Values from experiment

As measured, K2O is found to have a melting point of 700 °C. As measured, MnCl2(H2O)4 (incongruent) is found to have a melting point of 58 °C.